formula & method & static permittivity \\
\hline
BaSm1.8La0.2Ti5O14 (ceramic, at microwave frequencies) & experiment & 90.7 \\
C (diamond) & experiment & 5.8 \\
LiTaO3 (unclamped, in the basal plane, 298 K) & experiment & 51 \\
LiNbO3 (small AC field, along b, 298 K) & experiment & 84 \\
KTaO3 (perovskite, 298 K) & experiment & 239 \\
BeO (at 10 GHz, 298 K) & experiment & 6.4 \\
KH2PO4 (ferroelectric phase, along ferroelectric axis, along c, 100 K) & experiment & 1100 \\
AlO(OH) (diaspore, at radio frequencies, along a) & experiment & 7.7 \\
Mg3B7O13Cl (boracite, at 500 Hz, along a) & experiment & 14.1 \\
PbMg0.3667Nb0.5333W0.1O3 (ceramic, relaxor, 298 K) & experiment & 2300 \\
Y3Fe5O12 (Ia-3d, garnet, microwave material, real part) & experiment & 15 \\
K0.49Na0.49Li0.02NbO3 (ceramic, perovskite, textured, F001 98%) & experiment & 263 \\
Sr0.5Ba0.5Nb2O6 (free (constant stress), along c) & experiment & 450 \\
Pb(Ti0.46Zr0.54)O3 (ceramic, perovskite, rhombohedral, poled, clamped (constant strain), perpendicular to poling axis, in the basal plane) & experiment & 504 \\
Pb0.5Ca0.5Zr0.95Ti0.05O3 (ceramic, at 4 GHz) & experiment & 72 \\
ZnS (polycrystal, DC, 298 K) & experiment & 8.4 \\
Bi0.5Pb0.5Sm0.075Fe0.425Ti0.5O3 (ceramic, tetragonal perovskite, at 10 kHz, 298 K) & experiment & 503.15 \\
KNbO3 (orthorhombic mm2, clamped, along x1) & experiment & 37 \\
Ba0.56Sr0.44ZrO3 (ceramic, at 4 GHz, 96.5% dense) & experiment & 35 \\
Li2MoO4 (R-3, ceramic, rhombohedral, microwave frequency, 95.7% dense, cold sintered) & experiment & 5.61 \\
ZnS (hexagonal 6 mm, along c, 298 K) & experiment & 8.7 \\
ZnGeP2 (along c, 300 K) & experiment & 15 \\
GaN & experiment & 11.1 \\
(PbMg0.3333Nb0.6667O3)0.71(PbTiO3)0.29 (poled, free (constant stress), along c) & experiment & 5400 \\